Reported measurements

compound	longitudinal speed of sound (experimental) [km/s]
SiO2 (quartz)	6.038
Pd (along [110], 293 K)	4.73
CsBr (along [100], 298 K)	2.636
Si	9.2
SiO2 (amorphous, 298 K)	5.945
LiF (along [110], 298 K)	7.4
MgSiO3 (Pnma, perovskite, 298 K)	10.88
NiO (293 K)	6.6
Na0.42Ca0.58Al1.58Si2.42O8 (plagioclase, along [100])	6.1
K2Ca2Mg(SO4)4(H2O)2 (polyhalite, isotropic polycrystalline average)	5.3
Ge	5.32
NaCl (halite)	4.32
Gd (298 K)	2.907
MnO (Fm-3m, rock salt, Hill average of single-crystal constants, 296 K)	6.669
Hg2Cl2 (along [100])	1.62
KCl (Fm-3m, rock salt, Hill average from single-crystal elastic constants, 295 K)	3.933